Laboratory data

| composition | refractive index, measured |
|---|---|
| (ZrO2)0.91(Y2O3)0.09 (at 589.3 nm, cubic) | 2.1768 |
| HBO2 (Pnma, at 589 nm, orthorhombic, HBO2-III, least principal value) | 1.378 |
| CdO (film, at 589 nm) | 2.06 |
| CsLa(SO4)2(H2O)4 (P21/c, at 665 nm, least principal value) | 1.53 |